{"formula": "ZnGeP2 (I-42d, LO, Γ4, 78 K)", "source": "lab-measured", "highest zone-centre phonon [cm⁻¹]": 408}
{"formula": "TiO2 (P42/mnm, rutile, B2g, highest Raman-active mode; infrared modes not listed, 298 K)", "source": "lab-measured", "highest zone-centre phonon [cm⁻¹]": 826}
{"formula": "SbI3 (R-3, powder, Au mode, dispersed in Nujol)", "source": "lab-measured", "highest zone-centre phonon [cm⁻¹]": 177}
{"formula": "GaN (F-43m, zincblende, LO mode)", "source": "lab-measured", "highest zone-centre phonon [cm⁻¹]": 740}
{"formula": "MgAl2O4 (Fd-3m, spinel, LO, F1u mode)", "source": "lab-measured", "highest zone-centre phonon [cm⁻¹]": 800}
{"formula": "MoO3 (film, orthorhombic α, CVD film annealed at 500 C, highest observed Raman mode)", "source": "lab-measured", "highest zone-centre phonon [cm⁻¹]": 995}
{"formula": "SrTiO3 (Pm-3m, cubic perovskite, LO mode)", "source": "lab-measured", "highest zone-centre phonon [cm⁻¹]": 815}
{"formula": "Sn (I41/amd, β-Sn, Γ5 mode, zero-pressure value of fit to pressure data)", "source": "lab-measured", "highest zone-centre phonon [cm⁻¹]": 127}
{"formula": "GaAs (F-43m, zincblende, LO)", "source": "lab-measured", "highest zone-centre phonon [cm⁻¹]": 292}
{"formula": "Fe3O4 (Fd-3m, inverse spinel, A1g Raman mode)", "source": "lab-measured", "highest zone-centre phonon [cm⁻¹]": 668}
{"formula": "RbMnF3 (Pm-3m, cubic perovskite, LO mode, 85 K)", "source": "lab-measured", "highest zone-centre phonon [cm⁻¹]": 469}
{"formula": "V2O5 (orthorhombic, LO, b2u mode, E parallel b, along b)", "source": "lab-measured", "highest zone-centre phonon [cm⁻¹]": 1040}
{"formula": "MnF2 (P42/mnm, rutile, B2g, highest Raman-active mode; infrared modes not listed, 298 K)", "source": "lab-measured", "highest zone-centre phonon [cm⁻¹]": 476}
{"formula": "CoF2 (P42/mnm, rutile, Eu, LO)", "source": "lab-measured", "highest zone-centre phonon [cm⁻¹]": 529}
{"formula": "Ti3GeC2 (highest Raman-active mode, A1g)", "source": "lab-measured", "highest zone-centre phonon [cm⁻¹]": 664}
{"formula": "Hg2Cl2 (I4/mmm, tetragonal, A2u LO mode, 300 K)", "source": "lab-measured", "highest zone-centre phonon [cm⁻¹]": 299}
{"formula": "ZrSe3 (Ag diatomic Se-Se stretch)", "source": "lab-measured", "highest zone-centre phonon [cm⁻¹]": 302}
{"formula": "Te (transverse mode, E perpendicular to c, 300 K)", "source": "lab-measured", "highest zone-centre phonon [cm⁻¹]": 142}